LaPt3P has a bandgap of 0 eV. It is a metal. The bandgap of Pt0.5Ni0.5 is 0 eV, as it is metallic.